The band gap is 1.46 eV for ZrSSe and 0.93 eV for Cu2Sn3S7.